Laboratory data

DyFeO3 (Fe sublattice ordering) by measurement -> Néel temperature 645 K
BaNi2(AsO4)2 by measurement -> Néel temperature 19 K
MnO (powder) by measurement -> Néel temperature 110 K
ErFe8.2Mn3.8 (I4/mmm, ThMn12 type, Mn-Mn order, coexists with ferromagnetic order, in 50 Oe) by measurement -> Néel temperature 142 K
K2FeO4 by measurement -> Néel temperature 3.6 K
TbCo2Ge2 by measurement -> Néel temperature 32 K
NdFeO3 (perovskite) by measurement -> Néel temperature 693 K
LaSr2Fe3O9 (perovskite, coincides with charge disproportionation) by measurement -> Néel temperature 207 K
UNi2Al3 (approximate, incommensurate spin density wave) by measurement -> Néel temperature 4.5 K
ZnFe2O4 (spinel) by measurement -> Néel temperature 10 K
Ba0.5Sr1.5Zn2Fe12O22 (R-3m, Y-type hexaferrite, non-collinear helical spin order) by measurement -> Néel temperature 326 K
Fe0.5Co0.5Si (P213, B20, helimagnetic ordering temperature) by measurement -> Néel temperature 36 K
TmMn2Ge2 by measurement -> Néel temperature 458 K
MnCl2(H2O)4 (monoclinic) by measurement -> Néel temperature 1.7 K
GdP (cubic) by measurement -> Néel temperature 15 K
DyNi2B2C (approximate) by measurement -> Néel temperature 10 K
GdCo2Si2 (I4/mmm, ThCr2Si2 type) by measurement -> Néel temperature 45 K
MnTe (hexagonal) by measurement -> Néel temperature 307 K
Cr0.993Ti0.007 (0.7 at.% Ti in Cr) by measurement -> Néel temperature 190 K
Li3Fe2(PO4)3 (α) by measurement -> Néel temperature 29 K
KCuF3 by measurement -> Néel temperature 39 K
NaMnF3 by measurement -> Néel temperature 60 K
Sm (α) by measurement -> Néel temperature 106 K
Mn0.33Cr0.67S by measurement -> Néel temperature 240 K